Researchers measured Ga2O3 (2p1/2, for Ga) and found that its core-level binding energy is 1143 eV.
Researchers measured Cd (4d5/2, for Cd) and found that its core-level binding energy is 10.2 eV.
Researchers measured Pb (4d5/2, for Pb) and found that its core-level binding energy is 412.3 eV.
When CuCo2S4 (carrollite, 2p3/2, for S) is measured, the core-level binding energy is 161.7 eV.
Researchers measured Er (4d5/2, for Er) and found that its core-level binding energy is 168 eV.
When Fe2O3 (2p3/2, C 1s = 285.0 eV reference, for Fe) is measured, the core-level binding energy is 710.5 eV.
Researchers measured MoS2 (3d5/2, referenced to adventitious C 1s 285.0 eV, for Mo) and found that its core-level binding energy is 229.6 eV.
Researchers measured La0.70Sr0.30CrO3 (1s, C 1s at 284.8 eV, for O) and found that its core-level binding energy is 529.5 eV.